{"formula": "Li4SiO4 (P21/m)", "source": "lab-measured", "density [g/cm³]": 2.392}